Measured properties

- Nb5Ge3 (α): microindentation hardness (lab-measured) 1588 kgf/mm²